composition, source, temperature slope of the gap [meV/K]
"InAs (F-43m, zincblende, 100 to 300 K)", experimental, -0.28
"PbTe (approximate, from shift of half-sensitivity wavelength, photodiode spectral threshold)", experimental, 0.45
BiOBr (90 to 600 K), experimental, -0.74
"ZnSe (F-43m, zinc blende, 300 K)", experimental, -0.5
"ZnSe (polycrystal, approximate, CVD-grown bulk)", experimental, -0.65
"In2Te3 (F-43m, α, cubic)", experimental, -0.4
"C (Fd-3m, diamond, indirect gap, 135 to 300 K)", experimental, -0.05
"RbH3(SeO3)2 (below transition near -118 C, optical absorption edge)", experimental, -0.21
AlSb (optical gap), experimental, -0.3
"Si (indirect, X minimum)", experimental, -0.23
"GaTe (film, from shift of half-maximum photocurrent wavelength, photoconductivity spectral edge, 90 to 343 K)", experimental, -0.45
"PbS (Fm-3m, NaCl type, 80 to 300 K)", experimental, 0.45
"SiC (F-43m, zincblende)", experimental, -0.3
"NaH3(SeO3)2 (α, paraelectric phase, above -79 C, optical absorption edge)", experimental, -0.71
"InSb (1e+16 carriers per cm³, n-type, optical transmission, 151 to 393 K)", experimental, -0.29
"Si (undoped, 300 K)", experimental, -0.27
"P (violet, 300 K)", experimental, -0.3
"Si (Fd-3m, diamond)", experimental, -0.24
"RbH3(SeO3)2 (above transition near -118 C, optical absorption edge)", experimental, -0.47
"PbS (Fm-3m, rock-salt)", experimental, 0.5
"CuInSe2 (I-42d, chalcopyrite, 77 to 330 K)", experimental, -0.2
"SbSI (ferroelectric, below the Curie temperature, absorption)", experimental, -1.8